- Zn0.73Mg0.16Mn0.08Fe0.99(SO4)2.04(OH)0.82(H2O)7 (P21/c, zincobotryogen, natural crystal, microprobe composition): density (measured) 2.2 g/cm³